Experimental results

When GeTe (R3m, 8e+20 carriers per cm³, rhombohedral, Hall, 300 K) is measured, the hole mobility is 56 cm²/(V s).

When Si (pure, lattice-scattering limited, 300 K) is measured, the hole mobility is 480 cm²/(V s).

Researchers measured Bi2Te3 (rhombohedral, 300 K) and found that its hole mobility is 515 cm²/(V s).

When B6P (rhombohedral, 300 K) is measured, the hole mobility is 150 cm²/(V s).

Researchers measured Cu2ZnSnS4 (highest reported, hole density 1e16-1e17 cm-3, Hall) and found that its hole mobility is 35 cm²/(V s).

Researchers measured CdTe and found that its hole mobility is 30 cm²/(V s).

When InP (cubic, 300 K) is measured, the hole mobility is 200 cm²/(V s).

When Si (Fd-3m, diamond, 300 K) is measured, the hole mobility is 505 cm²/(V s).

When Cd0.2Hg0.8Te (multi-carrier analysis, sample with 4.8e15 electrons per cm3, Hall, 4.2 K) is measured, the hole mobility is 76 cm²/(V s).

Researchers measured Si (Hall, 500 K) and found that its hole mobility is 150 cm²/(V s).

When ZnSnAs2 (impure p-type, preliminary value) is measured, the hole mobility is 22 cm²/(V s).

Researchers measured GaAs (film, 8.6e+13 carriers per cm³, p-type, unintentionally doped epilayer, 300 K) and found that its hole mobility is 410 cm²/(V s).

When FeSi2 (film, 2e+18 carriers per cm³, β, p-type, polycrystalline film, Hall, 298 K) is measured, the hole mobility is 3 cm²/(V s).

Researchers measured InP (impurity concentration 1e14 cm-3, 300 K) and found that its hole mobility is 140 cm²/(V s).

Researchers measured Si (p-type, majority carriers, 298 K) and found that its hole mobility is 400 cm²/(V s).

When GaP (F-43m, zincblende, intrinsic, 300 K) is measured, the hole mobility is 120 cm²/(V s).

Researchers measured PtSb2 (p-type, Hall coefficient 1.57 cm3/C, Hall, 77 K) and found that its hole mobility is 1540 cm²/(V s).

When GaN is measured, the hole mobility is 20 cm²/(V s).

Researchers measured Ge0.86Mn0.1Sb0.04Te (9.4e+20 carriers per cm³, p-type, nominal composition, 298 K) and found that its hole mobility is 10.29 cm²/(V s).

When C (Fd-3m, diamond, heavy holes, 300 K) is measured, the hole mobility is 1600 cm²/(V s).

When LuPtSb (film, (001) film, Fermi level slightly inside valence band; carrier sign not stated explicitly, Hall, 300 K) is measured, the hole mobility is 550 cm²/(V s).

When ZnSiAs2 (1e+15 carriers per cm³, p-type) is measured, the hole mobility is 140 cm²/(V s).

When InSb (highest value obtained, drift, 300 K) is measured, the hole mobility is 850 cm²/(V s).

When GaN (film, 3.9e+17 carriers per cm³, p-type, Mg-doped, optical mobility, assumed mass 0.8, uncertainty 11, layers of laser structure) is measured, the hole mobility is 22 cm²/(V s).